{"formula": "BiMnO3 (film, strained epitaxial film on SrTiO3, in-plane field, 5 K)", "source": "experimental", "saturation moment per atom [μB]": 0.5}
{"formula": "Co (derived from measured saturation magnetisation, 0 K)", "source": "experimental", "saturation moment per atom [μB]": 1.716}
{"formula": "NiFe2O4 (Fd-3m, spinel)", "source": "experimental", "saturation moment per atom [μB]": 0.314}
{"formula": "Gd3Fe5O12 (Ia-3d, garnet)", "source": "experimental", "saturation moment per atom [μB]": 0.758}
{"formula": "TbN (0 K)", "source": "experimental", "saturation moment per atom [μB]": 3.15}
{"formula": "MnNiSi (at 20 kOe, 300 K)", "source": "experimental", "saturation moment per atom [μB]": 0.773}
{"formula": "PrFe4As12 (Im-3, filled skutterudite, in 5.5 T field, 2 K)", "source": "experimental", "saturation moment per atom [μB]": 0.135}
{"formula": "Co2MnSi (film, Heusler, epitaxial film, low temperature)", "source": "experimental", "saturation moment per atom [μB]": 1.25}
{"formula": "Pr2Co5Fe12 (77 K)", "source": "experimental", "saturation moment per atom [μB]": 1.84}
{"formula": "La0.9Ca0.1MnO3 (5 K)", "source": "experimental", "saturation moment per atom [μB]": 0.8}
{"formula": "La4Ba2Cu2O10 (422-phase, tetragonal, per Cu atom)", "source": "experimental", "saturation moment per atom [μB]": 0.95}
{"formula": "Fe16N2 (I4/mmm, film, α'')", "source": "experimental", "saturation moment per atom [μB]": 2.67}
{"formula": "Co1.8Fe0.4Ti0.8O4 (spinel)", "source": "experimental", "saturation moment per atom [μB]": 0.127}
{"formula": "Ba2FeReO6 (Fm-3m, polycrystal, double perovskite, at 6 T, low temperature)", "source": "experimental", "saturation moment per atom [μB]": 0.302}
{"formula": "CdCr2Se4 (Fd-3m, spinel, 4 K)", "source": "experimental", "saturation moment per atom [μB]": 0.771}
{"formula": "Nd0.5Ca0.4Sr0.1MnO3 (low temperature, high-field data extrapolated to zero field)", "source": "experimental", "saturation moment per atom [μB]": 0.46}
{"formula": "Sr1.9Na0.03FeMoO6 (I4/m, polycrystal, double perovskite, tetragonal I4/m, 86.59% Fe/Mo order, Na content by ICP, 5 K)", "source": "experimental", "saturation moment per atom [μB]": 0.319}
{"formula": "MgFe2O4 (spinel, per unit cell, partially inverse spinel)", "source": "experimental", "saturation moment per atom [μB]": 0.157}
{"formula": "Co2MnGe (Heusler)", "source": "experimental", "saturation moment per atom [μB]": 1.23}
{"formula": "NdFe4.29Co5.71SiC0.5 (I41/amd, powder, BaCd11 type, 4.2 K)", "source": "experimental", "saturation moment per atom [μB]": 1.177}
{"formula": "CrBe12 (I4/mmm, Mn12Th type)", "source": "experimental", "saturation moment per atom [μB]": 0.023}
{"formula": "FePd3 (Pm-3m, Cu3Au type, atomically ordered, low temperature)", "source": "experimental", "saturation moment per atom [μB]": 1.1}
{"formula": "NiFeInO4 (slowly cooled from 1400 C)", "source": "experimental", "saturation moment per atom [μB]": 0.357}
{"formula": "Pd0.86Ni0.14 (approximate value)", "source": "experimental", "saturation moment per atom [μB]": 0.17}